Reported measurements

Re (mean over range, 273 to 373 K) | experimental | heat capacity 26 J/(mol K)
Ce (298 K) | experimental | heat capacity 27 J/(mol K)
BaMoO4 (298 K) | experimental | heat capacity 115 J/(mol K)
Mg (hexagonal, mean over 0-100 C, 273 to 373 K) | experimental | heat capacity 24 J/(mol K)
Ni (mean over range, 291 to 373 K) | experimental | heat capacity 27 J/(mol K)
NaF (cubic) | experimental | heat capacity 47 J/(mol K)
CdI2 (α) | experimental | heat capacity 80 J/(mol K)
PbCO3 | experimental | heat capacity 87 J/(mol K)
Fe (pure, 293 K) | experimental | heat capacity 25 J/(mol K)
Mg (99.8% purity, 298 K) | experimental | heat capacity 25 J/(mol K)
Tl (α, 291 K) | experimental | heat capacity 27 J/(mol K)
Be(OH)2 (298 K) | experimental | heat capacity 65 J/(mol K)
YBa2Cu3O7 (ceramic, 86% dense, 297 K) | experimental | heat capacity 287 J/(mol K)
Ca (mean over 0-100 °C, 273 to 373 K) | experimental | heat capacity 25 J/(mol K)
Cu2S (chalcocite, 298 K) | experimental | heat capacity 76 J/(mol K)
Mg (P63/mmc, hcp, 300 K) | experimental | heat capacity 25 J/(mol K)
Mn3O4 (298 K) | experimental | heat capacity 148 J/(mol K)
Al2Si2O7(H2O)2 (halloysite, 298 K) | experimental | heat capacity 246 J/(mol K)
CaCl2 (corrected for MgCl2 impurity, 295.1 K) | experimental | heat capacity 72 J/(mol K)
CdO (298 K) | experimental | heat capacity 44 J/(mol K)
Al2Si2O5(OH)4 (kaolinite, 298 K) | experimental | heat capacity 243 J/(mol K)
Ga2O3 (β, corrected for impurities, 300.79 K) | experimental | heat capacity 92 J/(mol K)
Mg2Ge (300 K) | experimental | heat capacity 70 J/(mol K)
KI (Fm-3m, B1, 298 K) | experimental | heat capacity 55 J/(mol K)